Laboratory data

By experiment, one obtains for Ag3Pb2Sb3S8 (diaphorite, monoclinic, alternative axis setting) a unit cell of c = 5.89 Å. Measurements on Mn2O3 (Ia-3, cubic bixbyite, 375 K) yield a unit cell of a = 9.418 Å. By experiment, one obtains for Al30Mg40Zn30 (1/1-1/1-1/1 cubic approximant (RT-type)) a unit cell of a = 14.355 Å. Measurements on RuB1.5 (W2B5 type, approximate composition) yield a unit cell of a = 2.89 Å, c = 12.81 Å. By experiment, one obtains for Co0.63Ge0.37 (filled-up NiAs (B8) type) a unit cell of a = 3.918 Å, c = 4.979 Å. Measurements on NiMnF5(H2O)7 (powder, monoclinic, 298 K) yield a unit cell of a = 11.089 Å, b = 14.063 Å, c = 6.375 Å. Measurements on K2AgI3 (Pbnm setting) yield a unit cell of a = 19.52 Å, b = 9.98 Å, c = 4.74 Å. By experiment, one obtains for Ce7O12 (R-3, ι, rhombohedral) a unit cell of a = 10.341 Å, c = 9.666 Å. Measurements on LuCl3 (monoclinic) yield a unit cell of c = 6.39 Å. By experiment, one obtains for Tl2Ba2Ca2Cu3O10 (ceramic, Tl-2223, tetragonal, as-sintered, nominal Tl1.7Ba2Ca2.3Cu3Oz) a unit cell of a = 3.849 Å, c = 35.625 Å. By experiment, one obtains for Mn2O3 (Ia-3, D5_3 type) a unit cell of a = 9.43 Å. Measurements on Fe3Pt (Pm-3m, L1_2 cubic) yield a unit cell of a = 3.73 Å.